Laboratory data

## Ba2FeReO6 (perovskite)
Measured results
Curie temperature: 43 °C

## Fe0.66Ni0.34 (Invar, about 35 wt% Ni, approximate)
Measured results
Curie temperature: 230 °C